[lab-measured] CrMnFeCoNi (fcc, to hcp, onset, helium pressure medium, 298 K): transition pressure = 22.1 GPa
[lab-measured] RuO2 (P42/mnm, rutile, to CaCl2 structure): transition pressure = 11.8 GPa
[lab-measured] Ca (Im-3m, bcc (Ca-II), to simple cubic (Ca-III), 298 K): transition pressure = 32 GPa
[lab-measured] Cs (tI4-Sn type (Cs-IV), to oC16 (Cs-V), 298 K): transition pressure = 10 GPa